Reported measurements

In the laboratory, Fe0.943Al0.057 (polycrystal, for Fe, 1123 to 1458 K) shows a diffusion prefactor D0 of 3.7 cm²/s.
In the laboratory, Cr0.384Ni0.616 (polycrystal, for Fe, 1286 to 1536 K) shows a diffusion prefactor D0 of 1.5 cm²/s.
In the laboratory, CuI (γ, below 370 C, for I) shows a diffusion prefactor D0 of 50000 cm²/s.
According to lab measurements, PbTe (Fm-3m, rock-salt, for Te, 773 to 1073 K) has a diffusion prefactor D0 of 2.6e-06 cm²/s.
According to lab measurements, Si (for Al) has a diffusion prefactor D0 of 8 cm²/s.
According to lab measurements, GaAs (neutral-vacancy component, for S) has a diffusion prefactor D0 of 0.019 cm²/s.
According to lab measurements, Cr0.2Ni0.8 (polycrystal, for Cr, 1123 to 1473 K) has a diffusion prefactor D0 of 0.61 cm²/s.
According to lab measurements, UO2 (polycrystal, for Zr, 1393 to 1692 K) has a diffusion prefactor D0 of 1.6e-06 cm²/s.
According to lab measurements, Co (for Mn, 1424 to 1519 K) has a diffusion prefactor D0 of 0.011 cm²/s.
In the laboratory, CaCO3 (for C, 879 to 1121 K) shows a diffusion prefactor D0 of 0.00045 cm²/s.
According to lab measurements, Si (amorphous, film, hydrogenated a-Si:H with 1% hydrogen, deposited above 500 °C, for H) has a diffusion prefactor D0 of 120 cm²/s.
In the laboratory, PbS (interstitial Ni+, for Ni, 473 to 773 K) shows a diffusion prefactor D0 of 17.8 cm²/s.
According to lab measurements, GaAs (implanted Cd, n-type, annealed with Si3N4 cap, for Cd) has a diffusion prefactor D0 of 0.00031 cm²/s.
In the laboratory, Ta (bcc, dilute solution, for C) shows a diffusion prefactor D0 of 0.006 cm²/s.
In the laboratory, PbCl2 (vacancy mechanism, for Cl, 370 to 625 K) shows a diffusion prefactor D0 of 0.00103 cm²/s.
In the laboratory, Mo (bulk self-diffusion, from surface step fluctuations, for Mo) shows a diffusion prefactor D0 of 0.4 cm²/s.